Reported measurements

MgSO3(H2O)6 (R3, at 589 nm, least principal value) by measurement -> refractive index 1.464
SiO2 (at 589 nm, α-quartz, along c, 298 K) by measurement -> refractive index 1.55
Fe4(PO4)3(OH)3(H2O)12 (at 589 nm, cacoxenite, Tonopah natural mineral, along c) by measurement -> refractive index 1.656
SiO2 (at 589 nm, quartz, hexagonal (called α in source), high-temperature form, greatest principal value) by measurement -> refractive index 1.54